{"formula": "CsH (298 K)", "source": "lab-measured", "heat capacity [J/(mol K)]": 41}
{"formula": "SiO2 (alpha, 298 K)", "source": "lab-measured", "heat capacity [J/(mol K)]": 44}
{"formula": "Na2TiO3 (298 K)", "source": "lab-measured", "heat capacity [J/(mol K)]": 126}
{"formula": "Yb (293 K)", "source": "lab-measured", "heat capacity [J/(mol K)]": 25}
{"formula": "MnO (298 K)", "source": "lab-measured", "heat capacity [J/(mol K)]": 45}
{"formula": "C (diamond, 298.15 K)", "source": "lab-measured", "heat capacity [J/(mol K)]": 6.1}
{"formula": "TlF", "source": "lab-measured", "heat capacity [J/(mol K)]": 53}
{"formula": "H2O (ice, 273 K)", "source": "lab-measured", "heat capacity [J/(mol K)]": 36}
{"formula": "CaCO3 (R-3c, calcite, 293 K)", "source": "lab-measured", "heat capacity [J/(mol K)]": 80}
{"formula": "Cu (273 to 373 K)", "source": "lab-measured", "heat capacity [J/(mol K)]": 25}
{"formula": "NH4Cl (solid, 293 K)", "source": "lab-measured", "heat capacity [J/(mol K)]": 85}
{"formula": "Al (single value tabulated for 0-400 C)", "source": "lab-measured", "heat capacity [J/(mol K)]": 24}